According to lab measurements, Sr has a heat of fusion of 8.2 kJ/mol.
In the laboratory, V (bcc, recommended value) shows a heat of fusion of 21 kJ/mol.
According to lab measurements, AgNO3 has a heat of fusion of 12 kJ/mol.
In the laboratory, MgBr2 shows a heat of fusion of 35 kJ/mol.
In the laboratory, K (Im-3m, bcc) shows a heat of fusion of 2.3 kJ/mol.
In the laboratory, CaAl2Si2O8 shows a heat of fusion of 123 kJ/mol.
According to lab measurements, AgCN has a heat of fusion of 12 kJ/mol.
In the laboratory, Cd shows a heat of fusion of 6.3 kJ/mol.
In the laboratory, K2SiO3 shows a heat of fusion of 50 kJ/mol.
In the laboratory, TlCl (cubic) shows a heat of fusion of 16 kJ/mol.
In the laboratory, GaCl3 shows a heat of fusion of 11 kJ/mol.
In the laboratory, Li (bcc) shows a heat of fusion of 3 kJ/mol.
In the laboratory, AsF5 shows a heat of fusion of 12 kJ/mol.
In the laboratory, Li2BeF4 (hexagonal) shows a heat of fusion of 44 kJ/mol.
In the laboratory, FeO (Fm-3m, wustite, NaCl type) shows a heat of fusion of 31 kJ/mol.
According to lab measurements, PbCl2 has a heat of fusion of 22 kJ/mol.
In the laboratory, AgCl shows a heat of fusion of 13 kJ/mol.
In the laboratory, NaCl shows a heat of fusion of 30 kJ/mol.
According to lab measurements, ReCl5 has a heat of fusion of 38 kJ/mol.
According to lab measurements, AlCl3 has a heat of fusion of 35 kJ/mol.
In the laboratory, Mo shows a heat of fusion of 36 kJ/mol.
In the laboratory, Ni (Fm-3m, fcc) shows a heat of fusion of 17 kJ/mol.
In the laboratory, TiCl4 shows a heat of fusion of 10 kJ/mol.
According to lab measurements, Br2 (solid, at the melting point) has a heat of fusion of 11 kJ/mol.
In the laboratory, Ba3(PO4)2 (trigonal) shows a heat of fusion of 78 kJ/mol.
In the laboratory, Li2CO3 shows a heat of fusion of 45 kJ/mol.
In the laboratory, Na2Ge2S5 shows a heat of fusion of 61 kJ/mol.
In the laboratory, HgI2 (β, orthorhombic) shows a heat of fusion of 19 kJ/mol.
In the laboratory, V (bcc) shows a heat of fusion of 23 kJ/mol.
In the laboratory, N2 (solid) shows a heat of fusion of 0.7 kJ/mol.
According to lab measurements, Te has a heat of fusion of 19 kJ/mol.
According to lab measurements, GeS has a heat of fusion of 21 kJ/mol.